Values from experiment

By experiment, one obtains for In3Y (650 K) a linear thermal expansion coefficient of 19 10⁻⁶/K.
By experiment, one obtains for Al2O3 (α, in the basal plane, 273 to 600 K) a linear thermal expansion coefficient of 6.5 10⁻⁶/K.
By experiment, one obtains for CaF2 (fluorite, 273 to 373 K) a linear thermal expansion coefficient of 20 10⁻⁶/K.
Measurements on Ta (1500 K) yield a linear thermal expansion coefficient of 7.8 10⁻⁶/K.
Measurements on Mg (polycrystal, 223 K) yield a linear thermal expansion coefficient of 24 10⁻⁶/K.
Measurements on YVO4 (along a, 100 K) yield a linear thermal expansion coefficient of 0.54 10⁻⁶/K.
By experiment, one obtains for MgO(Al2O3)3.5 (spinel, 313 K) a linear thermal expansion coefficient of 5.9 10⁻⁶/K.
Measurements on Al0.68Sc0.32N (film, film on Al2O3, along c) yield a linear thermal expansion coefficient of 6.4 10⁻⁶/K.
Measurements on U (α, 800 K) yield a linear thermal expansion coefficient of 24 10⁻⁶/K.
Measurements on ZrScW2PO12 (Pbcn, ceramic, orthorhombic, 138 to 673 K) yield a linear thermal expansion coefficient of -3 10⁻⁶/K.
Measurements on Mg2Al4Si5O18 (cordierite, along a, 298 to 1073 K) yield a linear thermal expansion coefficient of 2.5 10⁻⁶/K.
By experiment, one obtains for ZrC0.80 (298 to 1273 K) a linear thermal expansion coefficient of 7.2 10⁻⁶/K.
By experiment, one obtains for Pt0.678Rh0.322 (633 K) a linear thermal expansion coefficient of 9.3 10⁻⁶/K.
Measurements on TiB2 (polycrystal, 298 to 1273 K) yield a linear thermal expansion coefficient of 7.5 10⁻⁶/K.
By experiment, one obtains for Pu (δ', body-centered tetragonal, 725 to 749 K) a linear thermal expansion coefficient of -63 10⁻⁶/K.
By experiment, one obtains for Cu (tube) a linear thermal expansion coefficient of 17 10⁻⁶/K.
Measurements on Si3N4 (β, along c) yield a linear thermal expansion coefficient of 2.8 10⁻⁶/K.
By experiment, one obtains for Be (along a, 100 K) a linear thermal expansion coefficient of 1.6 10⁻⁶/K.
By experiment, one obtains for SiC (hexagonal, 298 to 1273 K) a linear thermal expansion coefficient of 4.7 10⁻⁶/K.
By experiment, one obtains for Cu (oxygen-free high conductivity, 298 K) a linear thermal expansion coefficient of 17 10⁻⁶/K.
By experiment, one obtains for Al (573 K) a linear thermal expansion coefficient of 28 10⁻⁶/K.
Measurements on H2O (P63/mmc, ice Ih, 273 K) yield a linear thermal expansion coefficient of 53 10⁻⁶/K.
By experiment, one obtains for Zr2O(PO4)2 (ceramic, β, about 96% dense) a linear thermal expansion coefficient of 3.3 10⁻⁶/K.
By experiment, one obtains for SiO2 (α-quartz, not direction-resolved, 300 K) a linear thermal expansion coefficient of 10 10⁻⁶/K.
Measurements on MnCO3 (rhodochrosite, along c, 297 to 773 K) yield a linear thermal expansion coefficient of 19 10⁻⁶/K.
By experiment, one obtains for Si (500 K) a linear thermal expansion coefficient of 3.5 10⁻⁶/K.
Measurements on SrRuO3 (mean coefficient, undoped) yield a linear thermal expansion coefficient of 10 10⁻⁶/K.
By experiment, one obtains for LaTi6(PO4)9 (NZP type, along a, 298 to 1073 K) a linear thermal expansion coefficient of -0.1 10⁻⁶/K.
Measurements on BeO (ceramic, 99% beryllia, 298 to 573 K) yield a linear thermal expansion coefficient of 6 10⁻⁶/K.
By experiment, one obtains for LiF (300 K) a linear thermal expansion coefficient of 33 10⁻⁶/K.
By experiment, one obtains for LiAlSiO4 (β-eucryptite, along a, 296 to 920 K) a linear thermal expansion coefficient of 8.6 10⁻⁶/K.
By experiment, one obtains for ZrO2 a linear thermal expansion coefficient of 9.5 10⁻⁶/K.